Laboratory data

| formula | refractive index, measured |
|---|---|
| K0.02Na0.6Ca0.38Al1.38Si2.62O8 (at 589 nm, plagioclase, natural, unheated, least principal value) | 1.5 |
| KTa0.65Nb0.35O3 (at 623 nm, cubic) | 2.3 |
| SiC (P63mc, 6H) | 2.7 |
| C (Fd-3m, at 589 nm, diamond) | 2.4 |
| BeO (at 589 nm, hexagonal, along c, 298 K) | 1.7 |
| Ce2(SO4)3(H2O)2 (at 589 nm, β, greatest principal value) | 1.7 |
| Si (at 700 nm) | 3.8 |
| Be3Al2Si6O18 (at 589 nm, beryl, natural emerald, trace Cr, Emmaville Australia, in the basal plane) | 1.6 |
| ZnSe (at 5000 nm, cubic) | 2.4 |
| Al2O3 (at 589.3 nm, along c, 297 K) | 1.8 |
| Ge (average value) | 4 |
| SiO2 (at 589 nm, high-temperature cristobalite (cubic), high-temperature form) | 1.5 |